Consider K2EuSiSe5, which has a band gap of about 2.0 eV.

ReSi1.75 exhibits a band gap of approximately 0.15 eV.